| compound | elastic constant C13 [GPa], measured |
|---|---|
| CaFeSi2O6 (hedenbergite, 298 K) | 79 |
| Zr | 65 |